When SiO2 (melanophlogite, natural mineral) is measured, the density is 2.005 g/cm³.

When SiC (trigonal) is measured, the density is 3.17 g/cm³.

Researchers measured H2O (ice I, 213 K) and found that its density is 0.9252 g/cm³.

When Pd0.9527Ru0.0473 (worked state) is measured, the density is 12.07 g/cm³.

Researchers measured PrB6 (cubic, 298 K) and found that its density is 4.84 g/cm³.

When K3B3O6(H2O)4 (directly measured density, 298 K) is measured, the density is 2.25 g/cm³.

When Cd3P2 (tetragonal) is measured, the density is 5.6 g/cm³.

Researchers measured SiC (whiskers) and found that its density is 3.21 g/cm³.

Researchers measured Zr0.5618Gd0.4382O1.7809 (Fm-3m, fluorite) and found that its density is 6.906 g/cm³.

Researchers measured P (orthorhombic) and found that its density is 2.69 g/cm³.

Researchers measured PbSO4 (Pnma, anglesite, specific gravity of mineral) and found that its density is 6.3 g/cm³.

When Mo2C (hexagonal, theoretical density) is measured, the density is 9.12 g/cm³.